Experimental results

- LiNO2(H2O) (273 K): density (lab-measured) 1.615 g/cm³
- Nb3Ge0.9Te6 (orthorhombic, X-ray density, Ge content approximate (x about 0.9)): density (lab-measured) 7.188 g/cm³
- Al3Fe: density (lab-measured) 3.89 g/cm³
- NiTi (55-Nitinol, near-equiatomic): density (lab-measured) 6.45 g/cm³
- Co(NH3)2Cl2 (α): density (lab-measured) 2.097 g/cm³
- Na4Al3Si9O24Cl (marialite, 298 K): density (lab-measured) 2.566 g/cm³
- MnTiTa2O8 (C2/c, titanowodginite, natural mineral): density (lab-measured) 6.89 g/cm³
- Cs2TeCl6 (Fm-3m, K2PtCl6 type, 298 K): density (lab-measured) 3.49 g/cm³
- K2Mg(SO4)2(H2O)6: density (lab-measured) 2.03 g/cm³
- SiO2 (stishovite): density (lab-measured) 4.287 g/cm³
- LaCrO3 (perovskite, from unit-cell volume): density (lab-measured) 6.773 g/cm³
- CaH2 (298 K): density (lab-measured) 1.9 g/cm³